Bandgap
- Nb3As: 0 eV
- MnNb3S6: 0 eV